AlN (congruent, under nitrogen pressure of about 100 bar) | measured | melting point 2750 °C
MgFe2O4 (magnesioferrite) | measured | melting point 1751 °C
UO2 (pitchblende) | measured | melting point 2865 °C
CoAs | measured | melting point 1180 °C
P4O10 (hexagonal) | measured | melting point 420 °C
MgO (rocksalt) | measured | melting point 2800 °C
KBr0.64Cl0.36 (solid solution at melting minimum) | measured | melting point 717 °C
TeCl4 | measured | melting point 224.1 °C
(NPBr2)3 | measured | melting point 191 °C
Cs3HfF7 | measured | melting point 750 °C
CrI2 | measured | melting point 867 °C
Cd3As2 (cubic) | measured | melting point 721 °C